Reported measurements

| compound | melting point [°C], measured |
|---|---|
| NaLiBe2F6 (diopside structure) | 280 |
| VCl2 (CdI2 type) | 1350 |
| GeF2Cl2 | -51.8 |
| MoS2 (P63/mmc, molybdenite, C7, at 1013 hPa, sublimes from 450 C) | 1750 |
| CoAl2O4 | 1967 |
| Tl2CrO4 (monoclinic, approximate) | 633 |
| Ti0.56Cr0.44 (bcc, congruent melting of solid solution) | 1412 |
| Cr23C6 (approximate) | 1550 |
| Ir3Si5 | 1400 |
| Pb (chemical lead, approximate) | 327 |
| Ga (R-3m, δ, metastable phase) | -19.4 |
| CdIn2Se4 (incongruent) | 915 |
| RbCl (Fm-3m, NaCl type) | 715 |
| BeBr2 (orthorhombic) | 508 |
| Re | 3167 |
| ZrC (rocksalt (B1), approximate) | 3530 |
| Fe2B (I4/mcm, CuAl2 type) | 1410 |
| EuF2 | 1380 |
| Na7Hg8 (melts with decomposition) | 222 |
| SnBi4Se7 (trigonal, incongruent) | 665 |
| MgGa2 | 285 |
| CsBr3 | 180 |
| CBr4 | 90.1 |
| Na2Se6 | 258 |